Experimental results

Task: give the experimental result for AlCl3 (under 1700 mm Hg pressure; sublimes at 1 atm).
Answer: melting point 193 °C

Task: give the experimental result for Cu3Ga5Se9.
Answer: melting point 1100 °C

Task: give the experimental result for LuI3 (BiI3 type, doped with 2% Ce).
Answer: melting point 1050 °C

Task: give the experimental result for Mn2P2O7 (C2/m).
Answer: melting point 1196 °C

Task: give the experimental result for Se (grey).
Answer: melting point 217.4 °C

Q: What melting point has been measured for LiGaGe2Se6 (orthorhombic)?
A: 710 °C.

Task: give the experimental result for Ta4Si.
Answer: melting point 2510 °C

Q: What melting point has been measured for Rb3AlF6?
A: 980 °C.

Q: What melting point has been measured for Nb2O5?
A: 1480 °C.

Q: What melting point has been measured for Nb2C (P63/mmc, Fe2N type)?
A: 3090 °C.

Q: What melting point has been measured for Au0.863Ag0.137?
A: 1058 °C.

Q: What melting point has been measured for LiI(H2O)2?
A: 78 °C.

Task: give the experimental result for Sb (metallic).
Answer: melting point 630.5 °C

Task: give the experimental result for MgGa.
Answer: melting point 373 °C

Q: What melting point has been measured for (GeH3)2Te?
A: -75 °C.

Q: What melting point has been measured for Nd2O3?
A: 2212 °C.

Task: give the experimental result for XeF5BF4.
Answer: melting point 90 °C

Q: What melting point has been measured for MoO2Cl2 (in sealed tube)?
A: 184 °C.

Q: What melting point has been measured for LaCu6 (congruent)?
A: 913 °C.

Task: give the experimental result for Hg3S2Cl2 (congruent).
Answer: melting point 548 °C

Task: give the experimental result for GdI2.
Answer: melting point 831 °C

Q: What melting point has been measured for BeAl2O4 (Pnma, alexandrite, lightly Cr-doped)?
A: 1870 °C.

Task: give the experimental result for Yb2O3 (powder).
Answer: melting point 2372 °C

Q: What melting point has been measured for Na5Y9F32 (cubic fluorite, congruent)?
A: 975 °C.

Q: What melting point has been measured for SrWO4 (I41/a)?
A: 1566 °C.

Q: What melting point has been measured for TiB2 (P6/mmm, AlB2 type)?
A: 3225 °C.

Task: give the experimental result for GeBr2.
Answer: melting point 122 °C

Task: give the experimental result for Re.
Answer: melting point 3176.6 °C

Task: give the experimental result for Cu2FeGeSe4 (tetragonal).
Answer: melting point 780 °C

Q: What melting point has been measured for CaCl2(H2O)4?
A: 45.1 °C.

Q: What melting point has been measured for Pd5P (incongruent (peritectic))?
A: 807 °C.

Q: What melting point has been measured for Na2SO4 (Fddd, thenardite)?
A: 885 °C.